By experiment, one obtains for SrBi4Ti4O15 a unit cell of a = 5.45 Å.
Measurements on YFeO3 (orthorhombic perovskite, Pnma setting) yield a unit cell of a = 5.588 Å, b = 7.595 Å, c = 5.274 Å.
By experiment, one obtains for Pd4Cu3Zn (bortnikovite, tetragonal) a unit cell of a = 6 Å, c = 8.5 Å.
Measurements on NaAlSi3O8 (high albite) yield a unit cell of a = 8.161 Å, b = 12.875 Å, c = 7.11 Å.
By experiment, one obtains for Ag3Sn (TiCu3 family, superstructure not established) a unit cell of a = 5.98 Å.
Measurements on V4Ni2N (Fd-3m, eta (filled Ti2Ni type)) yield a unit cell of a = 10.87 Å.
Measurements on NaCa2Si4O10F (agrellite) yield a unit cell of a = 7.759 Å, b = 18.946 Å, c = 6.986 Å.
Measurements on Bi6O7FCl3 yield a unit cell of a = 20.105 Å, b = 3.892 Å, c = 15.432 Å.
Measurements on AgAuTe4 (monoclinic) yield a unit cell of a = 8.958 Å, b = 4.489 Å.
By experiment, one obtains for NbBe12 (I4/mmm, ThMn12 type) a unit cell of a = 7.376 Å, c = 4.258 Å.
Measurements on Na (Im-3m, bcc, at low temperature) yield a unit cell of a = 4.225 Å.
Measurements on NiCr2O4 (tetragonally distorted spinel, pseudo-cubic face-centred cell axes) yield a unit cell of a = 8.24 Å.
By experiment, one obtains for CsBr (CsCl type) a unit cell of a = 4.29 Å.
By experiment, one obtains for Bi4Ti3O12 (ferroelectric monoclinic, pseudo-orthorhombic cell) a unit cell of a = 5.41 Å, b = 5.445 Å, c = 32.8 Å.
By experiment, one obtains for Mn3O4 (tetragonal spinel) a unit cell of c = 9.439 Å.
By experiment, one obtains for Y0.33TaO3 (monoclinic perovskite) a unit cell of a = 3.82 Å, b = 3.83 Å, c = 7.74 Å.
Measurements on PbO (P4/nmm, red, PH4I type (B10)) yield a unit cell of a = 3.96 Å, c = 5 Å.
By experiment, one obtains for CaBaLaCu3O7 (film, tetragonal, nominal O7) a unit cell of a = 3.88 Å, c = 11.64 Å.
Measurements on CrS1.17 (P63/mmc, NiAs type, S-rich phase boundary, about 54 at.% S) yield a unit cell of a = 3.45 Å, c = 5.76 Å.
Measurements on Rb2Mo6Se6 (P63/m) yield a unit cell of a = 9.26 Å.
Measurements on Rb3SiF7 (P4/mbm, K3SiF7 type) yield a unit cell of a = 7.959 Å, c = 5.823 Å.
Measurements on AgGaGeSe4 (tetragonal, solid solution, 50 mol% GeSe2, 550 C sample) yield a unit cell of a = 5.816 Å, c = 10.374 Å.
Measurements on Pb0.884Cd0.116Te (from smooth fit to measured a(T), 300 K) yield a unit cell of a = 6.411 Å.
By experiment, one obtains for Nb3Ge (Pm-3n, A15, neutron-irradiated to 3.4e19 n/cm2, order parameter 0.46) a unit cell of a = 5.174 Å.
By experiment, one obtains for MnCl2 (hexagonal) a unit cell of a = 3.711 Å.
By experiment, one obtains for SrF2 (powder, cubic) a unit cell of a = 5.804 Å.
By experiment, one obtains for Ru2Ge3 (Ru2Si3 type, tetragonal) a unit cell of a = 5.709 Å.
By experiment, one obtains for Cu3P (hexagonal) a unit cell of a = 6.95 Å, c = 7.12 Å.
By experiment, one obtains for YBa2Cu4O8 (orthorhombic) a unit cell of a = 3.84 Å, c = 27.2 Å.
Measurements on KBF(CN)3 (triclinic) yield a unit cell of a = 6.519 Å, b = 7.319 Å, c = 7.633 Å.
Measurements on Li4Ge5O12 (triclinic cell) yield a unit cell of a = 5.12 Å, b = 9.143 Å, c = 9.586 Å.
By experiment, one obtains for SrTb2O4 (CaFe2O4 type) a unit cell of a = 10.1 Å, b = 11.98 Å, c = 3.45 Å.